Measured properties

Researchers measured SrFeO3 (cubic perovskite) and found that its unit cell is a = 3.85 Å.
When LiLa(SO4)2 (powder, monoclinic, unique axis c) is measured, the unit cell is a = 13.79 Å, b = 7.124 Å, c = 6.758 Å.
Researchers measured KAlSi3O8 (triclinic, intermediate structural state (gamma 89.08 deg), K-exchanged albite) and found that its unit cell is a = 8.618 Å, b = 12.981 Å, c = 7.204 Å.
When Ca4Al8Si28O72(H2O)24 (heulandite) is measured, the unit cell is a = 17.73 Å, b = 17.82 Å, c = 7.43 Å.
Researchers measured CdAl2Te4 (I-4, defect chalcopyrite, structure uncertain, 298 K) and found that its unit cell is a = 6.011 Å, c = 12.21 Å.
Researchers measured Na10H2W12O42(H2O)26 and found that its unit cell is a = 11.811 Å, b = 12.486 Å, c = 12.206 Å.
Researchers measured Cd4Sb3 (β, monoclinic) and found that its unit cell is a = 8.15 Å, b = 8.16 Å, c = 11.96 Å.
When CaSiO3 (pseudowollastonite) is measured, the unit cell is a = 6.9 Å, b = 11.78 Å, c = 19.65 Å.
When ErZn (Pm-3m, CsCl type, 298 K) is measured, the unit cell is a = 3.532 Å.
When Co (β, cF4, phase stable above 388 C) is measured, the unit cell is a = 3.545 Å.
When Zr (α, hP2) is measured, the unit cell is a = 3.231 Å.
When Ga1.15Mn2.85 (P63/mmc, ε, Mg3Cd type) is measured, the unit cell is a = 5.36 Å, c = 4.32 Å.
When Fe2TiO5 (pseudobrookite, Cmcm setting, 293 K) is measured, the unit cell is a = 3.739 Å, b = 9.795 Å, c = 9.985 Å.
Researchers measured Cu2MnSnSe4 (tetragonal) and found that its unit cell is a = 5.764 Å.
When ZnAl2S4 (Fd-3m, spinel, low-temperature form) is measured, the unit cell is a = 9.988 Å.
When Fe (cubic) is measured, the unit cell is a = 2.9 Å.
Researchers measured MgFeSiO4 (olivine, 297 K) and found that its unit cell is a = 4.793 Å, b = 10.341 Å, c = 6.038 Å.
Researchers measured AgI (P63mc, β, wurtzite) and found that its unit cell is a = 4.58 Å, c = 7.49 Å.
When MnFe2O4 (Fd-3m, polycrystal, spinel, 300 K) is measured, the unit cell is a = 8.512 Å.
Researchers measured NaF (Fm-3m, NaCl type, 298 K) and found that its unit cell is a = 4.632 Å.
When AgVO3 (orthorhombic) is measured, the unit cell is a = 14.3 Å, b = 5.41 Å, c = 3.47 Å.
Researchers measured Ca3SiO5 (triclinic T I, pseudo-orthohexagonal axes, 293 K) and found that its unit cell is a = 24.398 Å, b = 14.212 Å, c = 25.103 Å.
When Ca(NH4)NaP2O7(H2O)3 is measured, the unit cell is a = 10.39 Å, b = 16.55 Å, c = 5.677 Å.
Researchers measured SrYb2S4 (I-43d, powder, Th3P4 type) and found that its unit cell is a = 8.425 Å.